{"formula": "HfO2 (amorphous, film, deposited at 400 °C)", "source": "lab-measured", "static permittivity": 19}